Values from experiment

By experiment, one obtains for HoCu4Ag (F-43m, powder, AuBe5 type) a unit cell of a = 7.101 Å.
Measurements on Yb2Si3O3N4 (P-421m) yield a unit cell of a = 7.55 Å, c = 4.88 Å.
By experiment, one obtains for WFe2 (P63/mmc, C14) a unit cell of a = 4.727 Å, c = 7.704 Å.
Measurements on Tl2Ba2CuO6 (I4/mmm, tetragonal Tl-2201, annealed in Ar, quenched from 813 K, Tc 65 K) yield a unit cell of a = 3.86 Å, c = 23.223 Å.
By experiment, one obtains for TaC (Fm-3m, rock-salt (B1), most probable value of several determinations) a unit cell of a = 4.455 Å.
Measurements on Be7Fe (hexagonal) yield a unit cell of a = 4.137 Å, c = 10.72 Å.
By experiment, one obtains for (NH4)2Ga2Ge2Se8 a unit cell of a = 7.462 Å, b = 12.302 Å, c = 17.633 Å.
By experiment, one obtains for PrB6 (cubic) a unit cell of a = 4.13 Å.
By experiment, one obtains for SiC (α, 19-layer) a unit cell of a = 3.073 Å, c = 47.75 Å.
Measurements on ZnGa2Se4 (defect chalcopyrite, structure assignment marked uncertain, 298 K) yield a unit cell of a = 5.496 Å, c = 10.99 Å.
By experiment, one obtains for (NH4)3SiF7 (P4/mbm, K3SiF7 type) a unit cell of a = 8.04 Å, c = 5.845 Å.
Measurements on Cu2HgI4 (α, zincblende type) yield a unit cell of a = 6.115 Å.
By experiment, one obtains for Ca0.5Sr0.5AlSiN3 (orthorhombic) a unit cell of b = 5.688 Å.
By experiment, one obtains for CdSe0.60Te0.40 (F-43m, powder, sphalerite, nominal composition, coexisting with hexagonal phase) a unit cell of a = 6.26 Å.
By experiment, one obtains for CrBr2 (CrBr2 type, monoclinic) a unit cell of a = 7.114 Å, b = 3.649 Å, c = 6.217 Å.
Measurements on Ti2CS (Ti4C2S2 type, 298 K) yield a unit cell of a = 3.209 Å, c = 11.21 Å.
Measurements on Ba8B0.32Al14Si31 (Pm-3n, type I clathrate) yield a unit cell of a = 10.614 Å.
By experiment, one obtains for Cr2FeO4 (spinel) a unit cell of a = 8.361 Å.
Measurements on Ag7Fe3(P2O7)4 (monoclinic) yield a unit cell of a = 9.532 Å, b = 8.421 Å, c = 28.021 Å.
By experiment, one obtains for Co (hexagonal) a unit cell of a = 2.519 Å.
By experiment, one obtains for Th0.48La0.52O1.74 (Fm-3m, fluorite, limiting solid solution, anion vacancies) a unit cell of a = 5.647 Å.
Measurements on BaMn8O16 (hollandite, natural mineral, ideal formula) yield a unit cell of a = 10.026 Å, b = 2.878 Å, c = 9.729 Å.
Measurements on WO3 (monoclinic, 298 K) yield a unit cell of a = 7.3 Å, b = 7.53 Å, c = 7.68 Å.
Measurements on AlF3 (orthorhombic) yield a unit cell of a = 6.931 Å, b = 12.002 Å, c = 7.134 Å.